Experimental results

Experiment gives KBr (1003 K) an elastic constant C11 of 15.1 GPa. Experiment gives UAl2 (cubic, 298 K) an elastic constant C11 of 170.4 GPa. Experiment gives NaCl (298 K) an elastic constant C11 of 47.7 GPa. Experiments find that KAlSi3O8 (feldspar (microcline), monoclinic setting, 298 K) has an elastic constant C11 of 66.4 GPa. Experiment gives Al (Fm-3m, fcc) an elastic constant C11 of 106.9 GPa. Experiment gives Fe3Si (293 K) an elastic constant C11 of 232 GPa. Experiment gives GaAs (cubic, 298 K) an elastic constant C11 of 119 GPa. Experiments find that Al (300 K) has an elastic constant C11 of 109 GPa. Experiment gives MgAl2O4 (Fd-3m, spinel, adiabatic, synthetic crystal, 298 K) an elastic constant C11 of 282.48 GPa. Experiments find that Cd (hexagonal) has an elastic constant C11 of 110 GPa. Experiments find that W (bcc) has an elastic constant C11 of 501 GPa. Experiment gives Mo an elastic constant C11 of 450 GPa. Experiments find that Cu (fcc) has an elastic constant C11 of 176.2 GPa. Experiment gives PbF2 (cubic, 298 K) an elastic constant C11 of 96.37 GPa. Experiment gives Ni (cubic, 298 K) an elastic constant C11 of 247 GPa. Experiment gives Si (cubic) an elastic constant C11 of 167 GPa. Experiments find that Au (adiabatic, 300 K) has an elastic constant C11 of 192.3 GPa. Experiments find that CaF2 (fluorite) has an elastic constant C11 of 163.8 GPa. Experiment gives C (diamond, 298 K) an elastic constant C11 of 1079 GPa. Experiments find that CaF2 (293 K) has an elastic constant C11 of 164.4 GPa. Experiment gives V an elastic constant C11 of 237 GPa. Experiment gives Sr(NO3)2 (293 K) an elastic constant C11 of 42.55 GPa. Experiment gives Cu (800 K) an elastic constant C11 of 149.5 GPa. Experiments find that CaF2 (Fm-3m, fluorite) has an elastic constant C11 of 163.8 GPa. Experiments find that Nd (P63/mmc, α-La type (dhcp)) has an elastic constant C11 of 54.8 GPa. Experiment gives Si (Fd-3m, diamond) an elastic constant C11 of 165.64 GPa. Experiments find that BeO (P63mc, wurtzite, adiabatic, 298 K) has an elastic constant C11 of 460.6 GPa. Experiments find that UO2 (298 K) has an elastic constant C11 of 389.3 GPa. Experiment gives Ta (298 K) an elastic constant C11 of 260.23 GPa. Experiments find that TeO2 (tetragonal, 298 K) has an elastic constant C11 of 56.12 GPa. Experiments find that GaP has an elastic constant C11 of 141 GPa. Experiment gives Pd (300 K) an elastic constant C11 of 227.1 GPa.